Values from experiment

compound & method & activation energy of diffusion [kJ/mol] \\
\hline
Y (polycrystal, α, combined data, recalculated, for C, 1273 to 1733 K) & experiment & 272 \\